As measured, Al (polycrystal, random orientation) is found to have a shear modulus of 26.48 GPa.
As measured, Pb (approximate value) is found to have a shear modulus of 5 GPa.
As measured, CsI (polycrystal, cubic, polycrystalline average calculated from single-crystal elastic data, 293 K) is found to have a shear modulus of 7.1 GPa.
As measured, Mo (polycrystal, bcc) is found to have a shear modulus of 125 GPa.
TiS2 (polycrystal, textured, interlayer shear, from slower transverse mode, in the basal plane) was studied experimentally, and its shear modulus equals 25 GPa.
MgCO3 (R-3c, magnesite) was studied experimentally, and its shear modulus equals 68 GPa.
Hf (commercially pure, 0.2-3% Zr, 293 K) was studied experimentally, and its shear modulus equals 56 GPa.
As measured, Al2O3 (trigonal) is found to have a shear modulus of 164 GPa.
Mg2SiO4 (polycrystal, forsterite, polycrystalline average, 298 K) was studied experimentally, and its shear modulus equals 82 GPa.
Be (polycrystal, structural-grade, hot pressed) was studied experimentally, and its shear modulus equals 138 GPa.
Cu0.7Zn0.3 was studied experimentally, and its shear modulus equals 37 GPa.
As measured, Cu (polycrystal, annealed, commercial purity) is found to have a shear modulus of 48 GPa.
MgO (Fm-3m, rock salt, Hill average from single-crystal constants, 298 K) was studied experimentally, and its shear modulus equals 131.04 GPa.
Ni87P13 (amorphous, 283 K) was studied experimentally, and its shear modulus equals 42 GPa.
As measured, Sm3Ga5O12 (Ia-3d, garnet, Hill average of single-crystal elastic constants, 293 K) is found to have a shear modulus of 85.06 GPa.
B2O3 (amorphous, 298 K) was studied experimentally, and its shear modulus equals 6.55 GPa.
As measured, Th (fcc) is found to have a shear modulus of 27 GPa.
Ni (commercial purity, 99.5% Ni, 300 K) was studied experimentally, and its shear modulus equals 71.59 GPa.
As measured, Ho (P63/mmc, A3 (hexagonal)) is found to have a shear modulus of 26.67 GPa.
As measured, V (bcc) is found to have a shear modulus of 46.09 GPa.
As measured, Cu (fcc) is found to have a shear modulus of 45 GPa.
Na0.62WO3 (cubic, Hill average of single-crystal elastic constants, 508 K) was studied experimentally, and its shear modulus equals 122.5 GPa.
As measured, Er (P63/mmc, hcp, 300 K) is found to have a shear modulus of 28.3 GPa.
Si was studied experimentally, and its shear modulus equals 65 GPa.
As measured, Ir (Fm-3m, fcc) is found to have a shear modulus of 214 GPa.
As measured, Al (cubic, 298 K) is found to have a shear modulus of 26.11 GPa.
As measured, Pd (Fm-3m, fcc) is found to have a shear modulus of 52.1 GPa.
As measured, Fe (α, Hill average from single-crystal moduli, 298 K) is found to have a shear modulus of 81.5 GPa.
As measured, Cu (Fm-3m, fcc) is found to have a shear modulus of 45.6 GPa.
As measured, NaCl0.885Br0.115 (Fm-3m, rock salt, Hill average of measured single-crystal elastic constants, 300 K) is found to have a shear modulus of 13.99 GPa.
As measured, Pd80Si20 (amorphous) is found to have a shear modulus of 35 GPa.
As measured, AgBr (Fm-3m, rock salt, Hill average of measured single-crystal constants, 300 K) is found to have a shear modulus of 8.78 GPa.